Measured properties

composition, source, cohesive energy [eV per atom]
MoO2, lab-measured, 6.03
Au (heat of condensation), lab-measured, 3.92
Cu (standard sublimation enthalpy), lab-measured, 3.5
"Li2O (cubic, atomization enthalpy at 298 K, 298 K)", lab-measured, 4.04
Rh (heat of atomization), lab-measured, 5.73
CuBr, lab-measured, 2.9
"Cd (heat of sublimation at 0 K, 0 K)", lab-measured, 1.1596
"VB2 (hexagonal, atomization energy from thermochemical data at 298 K, 298 K)", lab-measured, 6.43
"SiO2 (α-cristobalite, 0 K)", lab-measured, 6.377
"O (solid, at 298.15 K or melting point, whichever is lower)", lab-measured, 2.6
Au (sublimation energy), lab-measured, 3.7
"Zn (heat of sublimation extrapolated to 0 K, 0 K)", lab-measured, 1.3603
AgGaTe2 (heat of atomization), lab-measured, 2.81
Ni (heat of atomization), lab-measured, 4.46
N (cubic), lab-measured, 4.92
"Na2O (atomization enthalpy at 298 K, from measured heats, 298 K)", lab-measured, 3.04